Ti (polycrystal, commercially pure, as-cast) by measurement -> density 4.5 g/cm³